Laboratory data

formula & method & electron mass [m_e] \\
\hline
CdTe (independent of carrier concentration) & experiment & 0.11 \\
ZnO (film, polaron mass) & experiment & 0.29 \\
InN (P63mc, wurtzite, at band edge) & experiment & 0.07 \\
Si (Fd-3m, diamond, density-of-states, 77 K) & experiment & 1.08 \\
InP (weighted average over directions) & experiment & 0.077 \\
KTaO3 (n-type, slightly oxygen-deficient, from transport) & experiment & 0.8 \\
InSb (298 K) & experiment & 0.013 \\
Hg0.85Cd0.15Te (4e+17 carriers per cm³, at Fermi level, degenerate n-type, 4 K) & experiment & 0.024 \\
ZnS (F-43m, zincblende) & experiment & 0.34 \\
InAs0.7P0.3 (polycrystal, 2e+16 carriers per cm³, n-type, 300 K) & experiment & 0.055 \\
In0.53Ga0.47As & experiment & 0.038 \\
CdSe (wurtzite, 300 K) & experiment & 0.13 \\
CdS (P63mc, wurtzite, nearly isotropic) & experiment & 0.2 \\
InSb (k = 0 minimum) & experiment & 0.0143 \\
CdAs2 & experiment & 0.2 \\
InSb (F-43m, zincblende, density-of-states, 300 K) & experiment & 0.015 \\
CdSb & experiment & 0.15 \\
GaP (cubic, X valley, low temperature, transverse) & experiment & 0.253 \\
PbTe (band-edge, n-type, transverse, 4.2 K) & experiment & 0.02 \\
GaSb (density-of-states) & experiment & 0.042 \\
Hg0.9Cd0.1Te (2.7e+18 carriers per cm³, at Fermi level, degenerate n-type, 300 K) & experiment & 0.047 \\
SiC (6H, in the basal plane) & experiment & 0.42 \\
SiC (6H, conductivity) & experiment & 0.57 \\
CdTe (F-43m, zincblende) & experiment & 0.09 \\